Values from experiment

WO3 (amorphous, film, at 500 nm, effective index, CVD at 200 C on Si(111), as-deposited, possibly off-stoichiometric) | experimental | refractive index 2.5